[experimental] Na2O: formation enthalpy = -100.26 kcal/mol
[experimental] NaOH (298 K): formation enthalpy = -102.1 kcal/mol
[experimental] TiC: formation enthalpy = -45.5 kcal/mol
[experimental] BiCl (298 K): formation enthalpy = -31.2 kcal/mol
[experimental] CdCO3 (298 K): formation enthalpy = -179.7 kcal/mol
[experimental] Re3As7 (298 K): formation enthalpy = -22.8 kcal/mol
[experimental] Cr2N (298.15 K): formation enthalpy = -30 kcal/mol
[experimental] FeCO3 (anhydrous or crystalline): formation enthalpy = -184.5 kcal/mol